Experimental results

[measured] LiNbO3 (at 1064 nm, d31, congruent composition): second-harmonic coefficient = -4.8 pm/V